Task: give the experimental result for Cs0.46Sn2.46Bi11.54Se20 (monoclinic).
Answer: band gap 0.4 eV

Q: What band gap has been measured for AlSb (indirect, 300 K)?
A: 1.6 eV.